Task: give the experimental result for Zr(OH)4 (Zr 3d5/2, for Zr).
Answer: core-level binding energy 183.7 eV